Experimental results

| composition | density [g/cm³], measured |
|---|---|
| Se (monoclinic) | 4.352 |
| Ca(NO3)2(H2O)4 | 1.86 |
| Al6Si2O13 (Pbam, mullite, calculated from unit cell) | 3.17 |
| Ca (α, 300 K) | 1.55 |
| MoSi2 (I4/mmm, tetragonal MoSi2 type) | 6.28 |
| ZnO (Li-doped, high resistivity, 800 C annealed) | 5.665 |
| NaCN (cubic, 293 K) | 1.595 |
| YS | 4.92 |